CaTe (cubic) | measured | formation enthalpy -293 kJ/mol
Th2S3 (298 K) | measured | formation enthalpy -1082.7 kJ/mol
NaCl (Fm-3m, NaCl type, 298 K) | measured | formation enthalpy -413 kJ/mol
K3Sc(SO4)3 | measured | formation enthalpy -4019 kJ/mol
LiAl (298 K) | measured | formation enthalpy -48.1 kJ/mol
KI (298.15 K) | measured | formation enthalpy -329.15 kJ/mol
Bi2O3 (α (bismite), 298 K) | measured | formation enthalpy -573.9 kJ/mol
PoO2 (Fm-3m, cubic, 298.15 K) | measured | formation enthalpy -252 kJ/mol